compound & method & cohesive energy [kJ/mol] \\
\hline
Ce (atomisation enthalpy at 298 K, 298 K) & experiment & 423 \\
Yb & experiment & 151 \\
Au (standard enthalpy of atomisation from the element's standard state, not 0 K energy) & experiment & 369 \\
C (enthalpy of atomization at 298 K, 298 K) & experiment & 718 \\